Values from experiment

compound, source, Néel temperature [K]
"PrCo2Si2 (I4/mmm, tetragonal)", measured, 31
"LaMnAsO (P4/nmm, ZrCuSiAs type)", measured, 360
"GdMnO3 (perovskite, onset of spin density wave order)", measured, 42
"TbP (Fm-3m, NaCl type)", measured, 7.08